{"formula": "NH4H2PO4 (288 to 298 K)", "source": "lab-measured", "unit cell": "a = 7.49 Å, c = 7.52 Å"}
{"formula": "NaTaO3 (orthorhombic perovskite, Pbnm)", "source": "lab-measured", "unit cell": "a = 5.48 Å, b = 5.52 Å, c = 7.79 Å"}
{"formula": "Mg2Pb (CaF2 type)", "source": "lab-measured", "unit cell": "a = 6.85 Å"}
{"formula": "CuZn (bcc-type, more or less ordered)", "source": "lab-measured", "unit cell": "a = 2.95 Å"}
{"formula": "Rh0.57Pt0.43 (Fm-3m)", "source": "lab-measured", "unit cell": "a = 3.86 Å"}
{"formula": "Fe3S4 (spinel)", "source": "lab-measured", "unit cell": "a = 9.88 Å"}
{"formula": "WO3 (δ (triclinic), phase stable -40 to 17 C)", "source": "lab-measured", "unit cell": "a = 7.31 Å, b = 7.52 Å, c = 7.68 Å"}
{"formula": "CsMnF3 (P63/mmc, hexagonal BaTiO3 type (CsMnF3 I))", "source": "lab-measured", "unit cell": "a = 6.22 Å"}
{"formula": "YCo2B2 (I4/mmm, 298 K)", "source": "lab-measured", "unit cell": "c = 9.34 Å"}
{"formula": "NaAlO2 (tetragonal)", "source": "lab-measured", "unit cell": "a = 5.32 Å, c = 7.05 Å"}
{"formula": "NaCa2Al5Si5O20(H2O)6 (thomsonite)", "source": "lab-measured", "unit cell": "a = 13 Å, b = 13 Å, c = 13.2 Å"}
{"formula": "Rb3Cu8Se6", "source": "lab-measured", "unit cell": "a = 18.46 Å, b = 4.01 Å, c = 10.21 Å"}
{"formula": "Be3N2 (cubic, Mn2O3 type)", "source": "lab-measured", "unit cell": "a = 8.15 Å"}
{"formula": "BP (F-43m, film, sphalerite, n-type, excess phosphorus, epitaxial on silicon)", "source": "lab-measured", "unit cell": "a = 4.54 Å"}
{"formula": "Ti0.97Mo0.03 (P6/mmm, ω, after quenching and high-pressure soaking; composition approximate)", "source": "lab-measured", "unit cell": "a = 4.61 Å, c = 2.82 Å"}
{"formula": "Gd(OH)2Cl (1s monoclinic)", "source": "lab-measured", "unit cell": "b = 3.75 Å"}
{"formula": "SiC (P63mc, 8H)", "source": "lab-measured", "unit cell": "a = 3.08 Å, c = 20.11 Å"}
{"formula": "MoC (Fm-3m, fcc (B1), metastable, rapidly quenched)", "source": "lab-measured", "unit cell": "a = 4.28 Å"}
{"formula": "SiO2 (coesite, unconventional setting, unique axis along c)", "source": "lab-measured", "unit cell": "a = 7.17 Å, b = 7.17 Å, c = 12.38 Å"}
{"formula": "Fe2N (orthorhombic)", "source": "lab-measured", "unit cell": "a = 5.53 Å, b = 4.83 Å, c = 4.42 Å"}
{"formula": "Mg1.87Fe0.13SiO4 (forsterite, 293 K)", "source": "lab-measured", "unit cell": "a = 10.22 Å, b = 5.99 Å, c = 4.76 Å"}
{"formula": "HfC (Fm-3m, B1)", "source": "lab-measured", "unit cell": "a = 4.63 Å"}
{"formula": "RbSb (orthorhombic)", "source": "lab-measured", "unit cell": "a = 7.32 Å, b = 7.2 Å, c = 12.81 Å"}
{"formula": "CaMn(CO3)2 (kutnohorite)", "source": "lab-measured", "unit cell": "a = 4.85 Å, c = 16.34 Å"}